compound	density (lab-measured) [g/cm³]
SiO2 (quartz, amethyst variety)	2.6
NiCl2(H2O)6	1.9
Pr (P63/mmc, α, dhcp (La-type))	6.769
Mn29.26Pd47.74P23 (amorphous)	8.41